[lab-measured] Si (n-type, with MoSi2): Schottky barrier for electrons = 570 meV
[lab-measured] MoS2 (few-layer, n-type, at flatband voltage, approximate, with Ni): Schottky barrier for electrons = 150 meV